Laboratory data

| formula | density [g/cm³], experimental |
|---|---|
| H2O (Cmc21, ice XI) | 0.93 |
| ZnGa2O4 (spinel) | 6.2 |
| Ni3Pb2S2 (R-3m, β, shandite, natural specimen, 298 K) | 8.9 |
| Ni0.521Sn0.479 (P63/mmc, film, NiAs type, electrodeposited, metastable single phase) | 8.8 |